Measured properties

Researchers measured Al4Ta3O13(OH) (at 589 nm, simpsonite, in the basal plane) and found that its refractive index is 2.045.
When LiIO3 (at 630 nm, point group 6, in the basal plane) is measured, the refractive index is 1.88.
When Ag (film, at 302.1 nm, evaporated) is measured, the refractive index is 1.2.
When BaCu3(VO4)2(OH)2 (at 589 nm, vésigniéite, middle principal value) is measured, the refractive index is 2.04.
When MgFe2O3 (at 589 nm) is measured, the refractive index is 2.12.
Researchers measured CaWO4 (I41/a, at 656.3 nm, scheelite, along c) and found that its refractive index is 1.9281.
When Bi2U2O9(H2O)3 (at 589 nm, uranosphaerite, middle principal value) is measured, the refractive index is 1.981.
Researchers measured (UO2)3P2O8(H2O)6 (at 589 nm, phosphuranylite, middle principal value) and found that its refractive index is 1.72.
Researchers measured ZnS (at 8000 nm) and found that its refractive index is 2.21.
Researchers measured Ca5(PO4)3F (P63/m, apatite) and found that its refractive index is 1.63.
When Ba2NaNb5O15 (at 532.1 nm, orthorhombic, greatest principal value, 298 K) is measured, the refractive index is 2.3672.
Researchers measured BaTiO3 (Pm-3m, cubic perovskite, visible light, above 120 C) and found that its refractive index is 2.43.
Researchers measured NH4NO3 (solid, least principal value) and found that its refractive index is 1.411.
When C0.87H0.13 (amorphous, film, at 2000 nm, a-C:H, 79% sp3) is measured, the refractive index is 2.04.
When Na2HPO4(H2O)7 (at 589 nm, greatest principal value) is measured, the refractive index is 1.4525.
When RbH2AsO4 (at 347.2 nm, along c) is measured, the refractive index is 1.5531.
Researchers measured BaTiO3 (at 589 nm, greatest principal value) and found that its refractive index is 2.406.
Researchers measured Mg0.3Fe0.7SiO3 (at 589 nm, clinopyroxene (clinoenstatite-clinoferrosilite series), greatest principal value) and found that its refractive index is 1.752.
Researchers measured ZnSe (at 280 nm) and found that its refractive index is 3.61.
Researchers measured BaAl2(PO4)2(OH)2 (P-1, at 589 nm, jagowerite, middle principal value) and found that its refractive index is 1.693.
When CeO2 (film, at 550 nm, evaporated, tungsten boat) is measured, the refractive index is 2.2.
Researchers measured C60 (film) and found that its refractive index is 1.9.
Researchers measured Mn9(OH)9(H2O)2(AsO3)(AsO4)2 (at 589 nm, synadelphite, least principal value) and found that its refractive index is 1.75.
Researchers measured NH4I (Fm-3m, at 656 nm, rock-salt) and found that its refractive index is 1.6938.